## Fe4N (γ', corner Fe site, for Fe, 298 K)
Measured results
hyperfine field: 340.6 kOe

## Rh2MnSn (Fm-3m, L2_1 Heusler, dilute Cd impurity at Sn site, for Cd, 77 K)
Measured results
hyperfine field: 189 kOe

## La0.5Ca0.5MnO3 (Sn-doped on Mn site, ferromagnetic component, zero field, for Sn, 4.2 K)
Measured results
hyperfine field: 249 kOe

## La1.94Sr0.06CuO4 (electric-field gradient taken into account, for Cu)
Measured results
hyperfine field: 41 kOe

## Fe10.8Ni (Im-3m, bcc (kamacite), natural iron meteorite matrix, for Fe)
Measured results
hyperfine field: 337.1 kOe

## V2O3.06 (polycrystal, 57Fe-doped sample, for Fe, 2 K)
Measured results
hyperfine field: 283 kOe

## Er3Fe5O12 (garnet, tetrahedral site, for Fe, 303 K)
Measured results
hyperfine field: 389 kOe

## Fe2O3 (R-3c, hematite, for Fe, 298 K)
Measured results
hyperfine field: 523 kOe

## Fe3O4 (magnetite, tetrahedral site, Fe3+, for Fe, 290 K)
Measured results
hyperfine field: 491 kOe

## Ni (dilute Cu solute in Ni host, for Cu, 290 K)
Measured results
hyperfine field: 47.2 kOe

## Fe3O4 (octahedral site, for Fe, 300 K)
Measured results
hyperfine field: 462 kOe

## La0.5Sr0.5FeO3 (perovskite, high-spin Fe3+ site, for Fe, 4.2 K)
Measured results
hyperfine field: 505 kOe

## Rh2FeSn (Heusler, for Sn, 77 K)
Measured results
hyperfine field: 55.1 kOe

## Co2HfSn (value for 0 K, for Sn)
Measured results
hyperfine field: 120 kOe

## GdCo2 (for Gd, 4.2 K)
Measured results
hyperfine field: 35 kOe

## Y2Ru2O7 (pyrochlore, for Ru)
Measured results
hyperfine field: 126 kOe

## Co0.15Pd0.85 (at 57Fe probe nuclei, for Fe, 4 K)
Measured results
hyperfine field: 296 kOe

## Fe (at interstitial positive muon site, field negative, dipolar field assumed zero, for muon)
Measured results
hyperfine field: 10.7 kOe

## CoO (at Fe2+ probe ions, for Fe, 243 K)
Measured results
hyperfine field: 169 kOe

## YFe2 (for Fe, 300 K)
Measured results
hyperfine field: 188 kOe

## RbFeF3 (for Fe, 88.2 K)
Measured results
hyperfine field: 153 kOe

## CrI3 (for Cr, 4 K)
Measured results
hyperfine field: 205.11 kOe

## CaTi0.60Fe0.40O2.80 (tetrahedral site, for Fe, 4.2 K)
Measured results
hyperfine field: 405 kOe

## Fe2O3 (powder, maghemite, A (tetrahedral) site, for Fe, 80 K)
Measured results
hyperfine field: 519 kOe

## Fe0.958C0.042 (bct martensite, Fe third and fourth neighbours to C; quenched, with retained austenite, for Fe, 298 K)
Measured results
hyperfine field: 334 kOe

## Fe3(PO4)2(OH)2(H2O)6 (ferrostrunzite, Fe3+ at Fe(2) or Fe(1) site, component S2, for Fe, 5 K)
Measured results
hyperfine field: 479 kOe

## Sm (dilute Eu impurity in Sm metal, negative sign, for Eu)
Measured results
hyperfine field: 310 kOe

## N2H6FeF5 (powder, for Fe, 5.5 K)
Measured results
hyperfine field: 371 kOe

## Fe2O3 (α (hematite), for Fe, 298 K)
Measured results
hyperfine field: 517.5 kOe

## Fe3O4 (Fd-3m, magnetite, inverse spinel, octahedral B site, Fe2+/Fe3+ averaged by electron exchange, for Fe, 300 K)
Measured results
hyperfine field: 450 kOe

## (Fe0.5Cr0.5)2O3 (for Fe, 298 K)
Measured results
hyperfine field: 435 kOe

## MnFe2O4 (Fd-3m, spinel, tetrahedral A site, for Fe, 298 K)
Measured results
hyperfine field: 483 kOe